Reported measurements

- K6Ge2Se6 (calculated from X-ray cell): density (measured) 3.2 g/cm³
- U (293 K): density (measured) 19 g/cm³
- K2HgI4 (298 K): density (measured) 4.3 g/cm³
- SiO2 (amorphous, film, grown in 20 atm steam): density (measured) 2.3 g/cm³
- MgSiO3 (protoenstatite, theoretical (X-ray) density): density (measured) 3.1 g/cm³
- Ca2BeSi2O7 (P-421m, gugiaite): density (measured) 3.1 g/cm³
- Gd3Sc2Ga3O12 (garnet, Nd-doped, 2e20 cm-3): density (measured) 6.5 g/cm³
- Be (annealed): density (measured) 1.8 g/cm³
- Si3N4 (ceramic): density (measured) 3.2 g/cm³
- Ag3SbS3 (pyrargyrite): density (measured) 5.8 g/cm³
- CoCl2(H2O)2: density (measured) 2.5 g/cm³
- Mo2Ti2AlC3 (polycrystal, hot-pressed, 99% dense): density (measured) 6.2 g/cm³
- Tl (given as specific gravity): density (measured) 12 g/cm³
- K (293 K): density (measured) 0.86 g/cm³
- Cs3Bi (Fm-3m, β): density (measured) 4.9 g/cm³
- YF3: density (measured) 5.1 g/cm³
- Na6CO3(SO4)2 (burkeite, from X-ray cell): density (measured) 2.6 g/cm³
- Pa (α, tetragonal, 298 K): density (measured) 15 g/cm³
- (UO2)3(AsO4)2(H2O)12 (trögerite): density (measured) 3.3 g/cm³
- Li (cubic, 298 K): density (measured) 0.53 g/cm³
- Y2SiO5 (C2/c, Ce-doped): density (measured) 4.5 g/cm³
- Ag4CuI5 (miersite): density (measured) 5.6 g/cm³
- Ta2Si (tetragonal, theoretical density): density (measured) 14 g/cm³
- Ni (wrought metal): density (measured) 8.9 g/cm³